Values from experiment

composition	magnetic order (experimental)
BaNi2Fe16O27 (W-type hexagonal ferrite)	ferrimagnetic
UOS (P4/nmm, PbFCl type)	antiferromagnetic